Experiments find that Cs0.3V2O5 (P63/m, hexagonal, sub-cell) has a unit cell of a = 14.36 Å.